Values from experiment

[lab-measured] C (monolayer, graphene, intrinsic (undoped) graphene): work function = 4.5 eV
[lab-measured] Cu (W0 in W = W0 + alpha T, extrapolated to 0 K): work function = 4.42 eV
[lab-measured] W ((110) face, relative to W foil reference taken as 4.55 eV): work function = 5.1 eV
[lab-measured] Sb (rhombohedral): work function = 4.6 eV
[lab-measured] YSi2: work function = 3.48 eV
[lab-measured] BaS (effective work function, 1113 to 1313 K): work function = 2.1 eV
[lab-measured] Cs2O: work function = 1.08 eV
[lab-measured] Ga (average over several experimental determinations): work function = 3.96 eV
[lab-measured] CuO (film, formed by long air exposure of Cu2O film): work function = 5.1 eV
[lab-measured] Ag ((100) face): work function = 4.2 eV
[lab-measured] Ca12Al14O33 (electron-doped electride (C12A7:e-)): work function = 2.4 eV
[lab-measured] K (Im-3m, polycrystal, bcc): work function = 2.3 eV
[lab-measured] TiO2 (P42/mnm, film, rutile, undoped, chemical bath film annealed at 500 C, surface not cleaned in vacuum): work function = 4.02 eV
[lab-measured] LuB6 (film, coating on metal, extrapolated to 0 K from linear high-temperature fit): work function = 3 eV
[lab-measured] LaB6 ((111) face, clean, stoichiometric, 298 K): work function = 3.6 eV
[lab-measured] Fe (polycrystal, α, average over exposed faces, mean of several experiments): work function = 4.48 eV
[lab-measured] Ag (film, (111) face, vacuum evaporated on quartz): work function = 4.35 eV
[lab-measured] Cr (average of reported values): work function = 4.6 eV
[lab-measured] WSi2: work function = 4.62 eV
[lab-measured] Rb (mean of literature values): work function = 2.13 eV
[lab-measured] W ((110) face, apparent Richardson work function, high-temperature region, 1850 to 2500 K): work function = 5.7 eV
[lab-measured] Zn (P63/mmc, hcp): work function = 4.22 eV
[lab-measured] Cu2O: work function = 5.15 eV
[lab-measured] Au (Fm-3m, (111) face, fcc): work function = 5.31 eV